The energy gap is 2.21 eV for CuAl0.5Ga0.5Se2 and 2.45 eV for TlGaS2.